Reported measurements

composition & method & breakdown field [MV/cm] \\
\hline
BN (ceramic, hexagonal, hot isostatically pressed, porosity up to 2%) & experiment & 0.35 \\
LiF (optical-frequency field, bulk, uncertain up to 50%) & experiment & 12 \\